Measured properties

Experiments find that Co(NO3)2(H2O)6 (Co 2p3/2, for Co) has a core-level binding energy of 781.6 eV.
Experiment gives Al (2p, clean metal surface, for Al) a core-level binding energy of 72.4 eV.
Experiment gives Na2MoO4 (3d5/2, C 1s = 285.0 eV reference, for Mo) a core-level binding energy of 232.4 eV.
Experiment gives Mn2O3 (2p3/2, for Mn) a core-level binding energy of 641.2 eV.